| formula | unit cell, measured |
|---|---|
| BaTiO3 (tetragonal, bulk) | a = 3.99 Å, c = 4.04 Å |
| Na2CuFeF7 (monoclinic weberite variant) | a = 12.46 Å, b = 7.36 Å, c = 12.93 Å |
| Al(UO2)2(PO4)2(OH)(H2O)8 (threadgoldite) | a = 20.25 Å, b = 9.85 Å, c = 19.75 Å |
| Ta2C | a = 3.1 Å, c = 4.94 Å |
| Bi1.6Pb0.4Sr1.6Ca2Cu2.8O9.2 (polycrystal, 2223, nominal starting composition, pseudotetragonal average cell, 300 K) | a = 5.41 Å, b = 5.41 Å, c = 37.04 Å |
| Zr2Be17 (R-3m, Th2Zn17 type) | a = 7.55 Å, c = 11 Å |
| Cs0.95K0.05Cl (Fm-3m, NaCl type, 843 K) | a = 7.06 Å |
| MgV2O4 (Fd-3m, spinel) | a = 8.4 Å |
| PdH0.008 (α, hydrogen-saturated α-phase, 298 K) | a = 3.89 Å |
| Ho3Os4Ge13 (Pm-3n, Pr3Rh4Sn13 type) | a = 8.97 Å |
| Br (orthorhombic) | a = 4.48 Å, b = 6.67 Å, c = 8.72 Å |
| SiO2 (high quartz (hexagonal, α-quartz in source), high-temperature form, stable above 573 C) | a = 5.01 Å, c = 5.47 Å |
| Nb0.766Al0.234 (Pm-3n, A15, Al content inferred from lattice parameter) | a = 5.18 Å |
| CdSe0.60Te0.40 (F-43m, powder, sphalerite) | a = 6.26 Å |
| NdMnO3 (powder, orthorhombic perovskite, 298 K) | a = 5.42 Å |
| Sr3Sc(BO3)3 (powder, hexagonal axes, flash synthesis) | a = 12.15 Å, c = 9.18 Å |
| Co4Al13 | a = 15.18 Å, b = 8.12 Å, c = 12.34 Å |
| Pd2Si (P-62m, Fe2P type) | a = 6.53 Å, c = 3.44 Å |
| ZrI3 | a = 7.25 Å, c = 6.64 Å |
| Ca (Fm-3m, fcc, 298 K) | a = 5.59 Å |
| Ti2N (I41/amd, δ) | a = 4.15 Å, c = 8.79 Å |
| CaZn5 (P6/mmm, Zn5Ca type) | a = 5.4 Å, c = 4.22 Å |
| Ce0.504Th0.496 (297 K) | a = 5.1 Å |
| Na12Ca12Mg11Al59Si133O384(H2O)235 (faujasite) | a = 24.67 Å |
| PbI2 (P-3m1, CdI2 type) | a = 4.56 Å |
| CaCl2(H2O)6 (J1_3 type) | a = 7.88 Å, c = 3.92 Å |
| Cu15Hg11 (R3m, rhombohedrally distorted gamma brass) | a = 13.35 Å, c = 16.18 Å |
| ZrO2 (tetragonal) | a = 5.09 Å, c = 5.18 Å |
| MnS0.5Se0.5 (Fm-3m, NaCl type) | a = 5.35 Å |
| HgTe (F-43m, zincblende, ambient conditions) | a = 6.46 Å |
| Cu2MnSnSe4 (tetragonal) | a = 5.76 Å |
| LaF3 (P-3c1, tysonite) | a = 7.19 Å, c = 7.35 Å |